Al2O3 (Richardson constant A = 1.4 A/cm2/K2) | measured | work function 3.77 eV
SrRuO3 (perovskite) | measured | work function 5.2 eV
Ge ((111) face) | measured | work function 4.8 eV
Zr0.8U0.2C | measured | work function 4.3 eV
Se (gray) | measured | work function 5.9 eV
Rb (polycrystal) | measured | work function 2.21 eV
Na (film, bcc, layer deposited on W(111)) | measured | work function 2.26 eV
K (photoelectric, photocathode table) | measured | work function 2.2 eV
Fe (polycrystal, preferred literature value) | measured | work function 4.65 eV
Re (thermionic, paired with emission constant A) | measured | work function 4.74 eV
Mg | measured | work function 3.97 eV
La (polycrystal, preferred literature value) | measured | work function 3.4 eV
Ni (Fm-3m, (100) face, fcc) | measured | work function 5.22 eV
Mo | measured | work function 4.8 eV
Mn | measured | work function 4.1 eV
Al | measured | work function 4.17 eV